Researchers measured Si3N4 (ceramic, hot-pressed, 296 K) and found that its heat capacity is 109 J/(mol K).
Researchers measured AlBr3 (298 K) and found that its heat capacity is 100.5 J/(mol K).
Researchers measured Th (mean over range, 273 to 373 K) and found that its heat capacity is 27.2 J/(mol K).
Researchers measured Na3PO4 (tetragonal, 298 K) and found that its heat capacity is 153.47 J/(mol K).